composition, source, refractive index
K (at 589 nm), measured, 0.07
"YbF3 (film, at 600 nm, e-beam evaporated)", measured, 1.52
"KAl2(AlSi3O10)(OH)2 (at 442.5 nm, muscovite, slow ray, 48.68 um thick sheet)", measured, 1.609
"LiIO3 (at 530 nm, along c)", measured, 1.75